## Cs
Measured results
heat of fusion: 2.18 kJ/mol

## InLi
Measured results
heat of fusion: 25.5 kJ/mol

## Au
Measured results
heat of fusion: 12.5 kJ/mol

## S (monoclinic)
Measured results
heat of fusion: 1.77 kJ/mol

## SnBr4 (I)
Measured results
heat of fusion: 11.71 kJ/mol

## Cl2 (solid)
Measured results
heat of fusion: 6.407 kJ/mol

## Pb
Measured results
heat of fusion: 5.116 kJ/mol

## Zn
Measured results
heat of fusion: 6.678 kJ/mol